According to lab measurements, Ti (commercial purity) has a melting point of 1668 °C. According to lab measurements, UO2(NO3)2(H2O)6 (orthorhombic) has a melting point of 60 °C. In the laboratory, Na2SiO3 (monoclinic) shows a melting point of 1088 °C. According to lab measurements, TaN has a melting point of 3095 °C. According to lab measurements, AgI (body-centred cubic iodine lattice, disordered Ag (called γ here, usually α-AgI)) has a melting point of 552 °C. According to lab measurements, SnBr2 has a melting point of 232 °C. According to lab measurements, CuCl has a melting point of 432 °C. In the laboratory, Ta3B4 (incongruent) shows a melting point of 3030 °C. In the laboratory, MnSO4(H2O)7 (mallardite) shows a melting point of 24 °C. In the laboratory, Ca5Mg2Si6O19 (incongruent) shows a melting point of 1365 °C. In the laboratory, TiFe (incongruent, peritectic) shows a melting point of 1317 °C. According to lab measurements, GdVO4 (I41/amd, zircon, Nd-doped) has a melting point of 1800 °C. According to lab measurements, Rb2HgP2Se6 (monoclinic, congruent) has a melting point of 578 °C. In the laboratory, GaI3 (congruent) shows a melting point of 213 °C. According to lab measurements, CeCl3(H2O)7 has a melting point of 103 °C. According to lab measurements, P has a melting point of 44.14 °C. In the laboratory, SeO2 shows a melting point of 360 °C. In the laboratory, Bi2S3 (orthorhombic) shows a melting point of 777 °C. In the laboratory, Ga (C2/c, beta, metastable form) shows a melting point of -16.3 °C. In the laboratory, Pu shows a melting point of 640.7 °C. In the laboratory, Ca(NO3)2(H2O)4 shows a melting point of 42 °C. In the laboratory, K2Si4O9 (congruent) shows a melting point of 770 °C. According to lab measurements, MgO has a melting point of 2850 °C. According to lab measurements, Lu3Al5O12 (Ia-3d, garnet, Pr-doped scintillator) has a melting point of 2020 °C.